compound & method & Vickers hardness [kgf/mm²] \\
\hline
Os (approximate value) & experiment & 400 \\